Q: What refractive index has been measured for Al2O3 (at 589 nm, sapphire, in the basal plane)?
A: 1.78.